Reported measurements

TiSe2 (pi plasmon only, q parallel to c, along c) | measured | bulk plasmon energy 5.8 eV
TbH2 | measured | bulk plasmon energy 16 eV
Ge (approximate value) | measured | bulk plasmon energy 16 eV
MoS2 (all 18 valence electrons, q perpendicular to c, in the basal plane) | measured | bulk plasmon energy 23 eV
Tl (averaged over plasmon momenta, slightly above long-wavelength limit) | measured | bulk plasmon energy 9.6 eV
YBa2Cu3O6 (valence band plasmon, q = 0.1 1/A, in the basal plane, 298 K) | measured | bulk plasmon energy 26 eV
Sn | measured | bulk plasmon energy 14 eV
Al2Cu (Ω, precipitate phase in Al alloy) | measured | bulk plasmon energy 15 eV
YBa2Cu3O7 (polycrystal, 123, oxygen content not exactly stated (O7-y)) | measured | bulk plasmon energy 25 eV
Ge | measured | bulk plasmon energy 16 eV
LiC6 (stage 1 graphite intercalation compound, pi-electron plasmon, momentum transfer near 0.1 1/A) | measured | bulk plasmon energy 6.3 eV
C (graphite, higher-energy (sigma) plasmon peak, approximate) | measured | bulk plasmon energy 27 eV